Experimental results

Gd3Ga5O12 (Ia-3d, garnet, Czochralski grown, slightly Gd-rich) | measured | unit cell a = 12.38 Å
BeAl2O4 (chrysoberyl, olivine type, 298 K) | measured | unit cell a = 9.4 Å, b = 5.48 Å, c = 4.43 Å
InN (hexagonal) | measured | unit cell a = 3.53 Å, c = 5.69 Å
Tb4CoB13 (P4/mnc, 298 K) | measured | unit cell a = 7.34 Å, c = 6.95 Å
PbMo6.2S8 (rhombohedral Chevrel phase, true composition probably nearer PbMo6S8) | measured | unit cell a = 9.19 Å, c = 11.47 Å
TlBa2Ca2Cu3O9 (1223) | measured | unit cell c = 15.9 Å
Sr3AlO4F (I4/mcm) | measured | unit cell a = 6.78 Å, c = 11.14 Å
AuSCl7 | measured | unit cell a = 10.66 Å, c = 7.76 Å